Values from experiment

Experiments find that ZnO has a zone-centre TO phonon of 12 THz. Experiments find that Ge (degenerate LO and TO at zone centre) has a zone-centre TO phonon of 9 THz.